Values from experiment

BiOCl | measured | melting point 1035 °C
NbC (face-centered cubic) | measured | melting point 3500 °C